Experimental results

Measurements on Mg2SiO4 (α) yield an elastic constant C22 of 191 GPa.
By experiment, one obtains for Ga (orthorhombic) an elastic constant C22 of 90 GPa.